- InP (300 K): spin-orbit splitting of the valence band (measured) 0.11 eV
- GaN (F-43m, zinc blende, 300 K): spin-orbit splitting of the valence band (measured) 0.02 eV